The bandgap of CeRh is 0 eV, as it is metallic.

Ce₃Pt₃Sb₄ is characterized by a bandgap of 0.08 eV.